Reported measurements

By experiment, one obtains for SiO2 (amorphous, fused quartz, same value 100 Hz to 25 GHz) a static permittivity of 3.8. By experiment, one obtains for BN (microwave frequency) a static permittivity of 4.3. By experiment, one obtains for BaTi5O11 (ceramic, microwave frequency, sintered at 1120 C) a static permittivity of 42. By experiment, one obtains for NH4H2PO4 (tetragonal (-42m), in the basal plane) a static permittivity of 57. Measurements on SiO2 (amorphous, fused quartz, at 300 MHz) yield a static permittivity of 3.8. Measurements on S (100 Hz to 1 kHz, along c, 298 K) yield a static permittivity of 4.4. Measurements on BaTiO3 (film, at 1 MHz, 1 um film, mainly (100)-oriented, on LaNiO3/Pt/Si) yield a static permittivity of 665. Measurements on ZnSe (unclamped) yield a static permittivity of 9.1. By experiment, one obtains for (NH4)2SO4 (deuterated (ND4), along c, 298 K) a static permittivity of 9. By experiment, one obtains for HfO2 (film, monoclinic) a static permittivity of 19. By experiment, one obtains for BaSnB2O6 (ceramic, low-temperature cofired ceramic) a static permittivity of 8.5. By experiment, one obtains for SrTiO3 (ceramic, at 1 MHz, 253 K) a static permittivity of 300. Measurements on SrTiO3 (Pm-3m, ceramic, cubic perovskite, at 10 kHz) yield a static permittivity of 240. By experiment, one obtains for PbSe (298 K) a static permittivity of 227. By experiment, one obtains for InSb (at THz frequencies) a static permittivity of 18. By experiment, one obtains for CaSO4 (anhydrite, at GHz frequency) a static permittivity of 6.3. Measurements on PbTiO3 (film, perovskite, polycrystalline, sputtered on Pt at 630 °C, 298 K) yield a static permittivity of 110. By experiment, one obtains for SiO2 (amorphous, quartz glass, 293 K) a static permittivity of 3.8. By experiment, one obtains for CdSe (P63mc, wurtzite, constant strain, along a) a static permittivity of 9.5. By experiment, one obtains for Ba0.8Sr0.2TiO3 (ceramic, at 1.9 GHz) a static permittivity of 560. By experiment, one obtains for TiO2 (rutile, at 100 MHz, along c, 298 K) a static permittivity of 170. By experiment, one obtains for BaNb2O6 (ceramic, orthorhombic, microwave frequency) a static permittivity of 30. Measurements on Ba0.5Ca0.5Sc0.5Nb0.5O3 (ceramic, microwave) yield a static permittivity of 47. Measurements on LiH (6Li isotope, 298 K) yield a static permittivity of 13. By experiment, one obtains for InAs (F-43m, zincblende, 4 K) a static permittivity of 15. By experiment, one obtains for LiNbO3 (film, at 1 MHz, <0001> textured polycrystalline film, 0.60 um, sputtered in Ar+O2, along c, 293 K) a static permittivity of 29. Measurements on CaCO3 (calcite, at 10 kHz, in the basal plane, 293 K) yield a static permittivity of 8.3. Measurements on CsBr (at 2 MHz, 298 K) yield a static permittivity of 6.5. Measurements on BaTiO3 (ceramic, doped with 0.8 mol% Dy, 1 um grain size, 298 K) yield a static permittivity of 3000. Measurements on BaTiO3 (perpendicular to spontaneous polarisation, in the basal plane) yield a static permittivity of 3700. By experiment, one obtains for BaZr0.25Ti0.75O3 (film, perovskite, zero field, polycrystalline film on Pt/Ti/SiO2/Si) a static permittivity of 507. By experiment, one obtains for KH2PO4 (tetragonal, along c, 298 K) a static permittivity of 21.